{"formula": "C (diamond, unrelaxed, resolved on {111}<110> slip system)", "source": "lab-measured", "shear modulus [GPa]": 511.1}
{"formula": "Ca3Al2(SiO4)3 (Ia-3d, grossular garnet, isotropic average, 600 K)", "source": "lab-measured", "shear modulus [GPa]": 103.1}
{"formula": "Au (444 K)", "source": "lab-measured", "shear modulus [GPa]": 25.74}
{"formula": "Al2O3 (ceramic, commercial AD-99 alumina, specific gravity 3.83, not fully dense)", "source": "lab-measured", "shear modulus [GPa]": 145}